Reported measurements

formula, source, bond length [Å]
"UAl2Cu (I4/mmm, TiAl3 type, for Al-Al)", measured, 2.727